[measured] Y0.86Ca0.14Ba2Cu3O6.775: superconducting temperature = 80 K
[measured] TlCa2Ba2Cu3O9 (zero resistivity): superconducting temperature = 110 K